Values from experiment

Sr3O2Cl2 (incongruent) | lab-measured | melting point 1020 °C